Measured properties

La0.6Sr0.4MnO3 (powder, 1s, lattice oxygen component, for O) was studied experimentally, and its core-level binding energy equals 529.3 eV.
Si3N4 (amorphous, film, Si 2p, amorphous phase within Ti-Mo-Si-N film, for Si) was studied experimentally, and its core-level binding energy equals 101.8 eV.